Experimental results

Researchers measured Fe0.909Co0.091 (303 K) and found that its resistivity is 18 μΩ cm.